Values from experiment

Researchers measured SnI4 (129I, relative to ZnTe, for I) and found that its isomer shift is 0.43 mm/s.
When GdCu (Pm-3m, CsCl type, relative to Sm-doped LaAl2 source at 4.2 K, for Gd, 4.2 K) is measured, the isomer shift is -0.375 mm/s.
Researchers measured KAu(SCN)4 (relative to Au/Pt source at 4.2 K, for Au, 4.2 K) and found that its isomer shift is 1.63 mm/s.
When ZnS (F-43m, sphalerite, 1-5% Fe impurity, doublet, relative to metallic iron, for Fe, 300 K) is measured, the isomer shift is 0.66 mm/s.
When TeI4 (relative to 125I/Cu source, for Te, 80 K) is measured, the isomer shift is 1.8 mm/s.
When YCoFe3B (6i site, relative to alpha-Fe, for Fe, 78 K) is measured, the isomer shift is -0.042 mm/s.
When Sb2O3 (relative to InSb, for Sb) is measured, the isomer shift is -3.02 mm/s.
When Sn (dilute 197Au impurity in the host lattice, against metallic gold, for Au) is measured, the isomer shift is 4.3 mm/s.
When FeN0.111 (austenite (fcc), vs α-Fe at RT; Fe with 1 N in first shell, none in second; ordered-structure fit, for Fe) is measured, the isomer shift is 0.2 mm/s.
Researchers measured SmF2 (relative to SmF3 (0.0 mm/s), for Sm) and found that its isomer shift is -0.9 mm/s.
Researchers measured (NH4)2OsCl6 (189Os 69.6 keV transition, relative to 189Ir metal source, for Os) and found that its isomer shift is 0.043 mm/s.
Researchers measured Fe2O3 (against stainless steel source at room temperature, for Fe, 298 K) and found that its isomer shift is 0.5 mm/s.